When Ce0.85Fe3.5Co0.5Sb12 (skutterudite, p-type) is measured, the linear thermal expansion coefficient is 14 10⁻⁶/K. Researchers measured C (Fd-3m, diamond, gem-quality, 173 K) and found that its linear thermal expansion coefficient is 0.4 10⁻⁶/K. When Al (243 K) is measured, the linear thermal expansion coefficient is 22 10⁻⁶/K. Researchers measured AlN (ceramic, sintered substrate with a few % sintering aid) and found that its linear thermal expansion coefficient is 4.4 10⁻⁶/K. Researchers measured Zn (in the basal plane, 93 to 133 K) and found that its linear thermal expansion coefficient is 5 10⁻⁶/K. Researchers measured SrB2O4 (along a) and found that its linear thermal expansion coefficient is 4 10⁻⁶/K. When Si3N4 (ceramic, hot pressed) is measured, the linear thermal expansion coefficient is 3 10⁻⁶/K. Researchers measured VO2 (P42/mnm, rutile, high-temperature, along a, 360 to 573 K) and found that its linear thermal expansion coefficient is 3.5 10⁻⁶/K. Researchers measured B4C (mean over range, 273 to 1273 K) and found that its linear thermal expansion coefficient is 4.5 10⁻⁶/K. Researchers measured Zr (α (hexagonal)) and found that its linear thermal expansion coefficient is 5.8 10⁻⁶/K. When Cd (in the basal plane, 100 K) is measured, the linear thermal expansion coefficient is 11 10⁻⁶/K. When (ZrO2)0.98(Y2O3)0.02 (ceramic, 2 mol% Y2O3 stabilised, 298 to 1073 K) is measured, the linear thermal expansion coefficient is 10 10⁻⁶/K. Researchers measured In (face-centered tetragonal, 293 K) and found that its linear thermal expansion coefficient is 33 10⁻⁶/K. When In (polycrystal, 293 to 373 K) is measured, the linear thermal expansion coefficient is 30 10⁻⁶/K. Researchers measured VO2 (P42/mnm, rutile, metallic phase, just above the 340 K transition, along c) and found that its linear thermal expansion coefficient is 28 10⁻⁶/K. Researchers measured K (bcc, 294 K) and found that its linear thermal expansion coefficient is 83 10⁻⁶/K.